compound & method & transition pressure [GPa] \\
\hline
Se (beta-Po, to bcc) & experiment & 140 \\
PbTiO3 (tetragonal, to cubic perovskite, second order, 298 K) & experiment & 11.2 \\
GaAs (pressure calibration fixed point) & experiment & 18.3 \\
KNO3 (between modifications III and IV, 370 K) & experiment & 0.4903 \\
Fe(IO3)3 (first isostructural transition) & experiment & 2 \\
HgTe (to metallic state) & experiment & 8.4 \\
BiFeO3 (R3c, to intermediate orthorhombic phase, 298 K) & experiment & 4 \\
Si (Imma, Si-XI orthorhombic, to simple hexagonal (Si-V)) & experiment & 15.3 \\
Sn (I41/amd, β-Sn, to body-centred tetragonal (I4/mmm)) & experiment & 9.6 \\
ScH3 (metallization (gap closure), approximate) & experiment & 50 \\
Sr (to Sr-V, 300 K) & experiment & 46 \\
ZnGeP2 (I-42d, chalcopyrite, to an opaque black phase) & experiment & 20 \\